- Si (extrinsic, P about 1e20 cm-3, inert N2 anneal, for P, along [111], 1273 to 1473 K): diffusion prefactor D0 (measured) 1.3 cm²/s
- RbBr (intermediate-temperature region, for Kr, 465 to 595 K): diffusion prefactor D0 (measured) 4e+07 cm²/s
- Zr0.9509Nb0.0491 (for Zr, 1173 to 1473 K): diffusion prefactor D0 (measured) 0.0003 cm²/s
- TiO2 (P42/mnm, rutile, for H, along c): diffusion prefactor D0 (measured) 0.0018 cm²/s